Laboratory data

composition, source, bond length [Å]
"Al (for Al-Al, 298 K)", measured, 2.863
"P (β white phosphorus, for P-P)", measured, 2.209
"PbO (yellow, orthorhombic, for Pb-O)", measured, 2.24
"Ag2MoO4 (spinel, for Ag-O)", measured, 2.43
"ZrSe3 (ZrSe3 type, for Se-Se)", measured, 2.34
"BaO (Fm-3m, rock-salt, for Ba-O)", measured, 2.75
"BaIrO3 (C2/m, 5H, mean of Ir3O6 octahedron, for Ir-O, 298 K)", measured, 2.017
"Mg2Si2O6 (P21/c, primitive clinopyroxene (clinoenstatite), mean of 6, M2 site, for Mg-O)", measured, 2.144
"C (amorphous, film, tetrahedral amorphous carbon (ta-C), for C-C)", measured, 1.52
"TiTe (P63/mmc, NiAs type, for Ti-Te)", measured, 2.73
"VSe2 (CdX2 type (layered), for V-Se)", measured, 2.492
Ta (for Ta-Ta), measured, 2.859
"MnO(OH) (groutite, shortest of several Mn-O distances, for Mn-O)", measured, 1.896
"EuB6 (Pm-3m, CaB6 type, for Eu-B)", measured, 3.078
"Ti (P63/mmc, hcp, average of the two near distances, for Ti-Ti, 298 K)", measured, 2.93
Ca(OH)2 (for O-H), measured, 0.936
"Ag3CuS2 (jalpaite, linear Cu site, for Cu-S)", measured, 2.18
"Ca2Al2SiO7 (P-421m, melilite, mean of 8 distances, for Ca-O)", measured, 2.563
"MgSiO3 (orthorhombic perovskite, shortest of twelve distances, for Mg-O)", measured, 2.014
"CuF2 (distorted rutile, short bonds of elongated octahedron, for Cu-F)", measured, 1.93
"Fe2P (P-62m, Fe2P type, shortest of four Fe-P distances, for Fe-P)", measured, 2.217
"Tl0.96Pb0.04Sr2CuO4.65 (Pmmm, orthorhombic 1201, for Cu-O)", measured, 1.837
"PtP2 (Pa-3, pyrite type, for P-P)", measured, 2.18
"Cd (P63/mmc, hcp, for Cd-Cd, 300 K)", measured, 2.97